Researchers measured GdPb2BiS5 (orthorhombic, calculated from lattice parameters) and found that its density is 6.76 g/cm³.
When Cu2AsO4OH (olivenite, given as specific gravity) is measured, the density is 4.3 g/cm³.